Laboratory data

## Zn (hexagonal)
Experimental results
elastic constant C13: 50.8 GPa

## Er (P63/mmc, hcp, 300 K)
Experimental results
elastic constant C13: 22.22 GPa